Experimental results

composition	piezoelectric coefficient d14 (measured) [pC/N]
NaBrO3 (343 K)	3.2
CsH2AsO4 (tetragonal)	5.6
NaBrO3 (cubic, 298 K)	2.4
ZnTe (F-43m, sphalerite)	0.91
KH2PO4 (tetragonal, 298 K)	1.3
La3Ga5.5Nb0.5O14 (Ca3Ga2Ge4O14 type)	-6.2
MgSO4(H2O)7 (epsomite, 298 K)	-2.1
Li2SO4(H2O)	0.8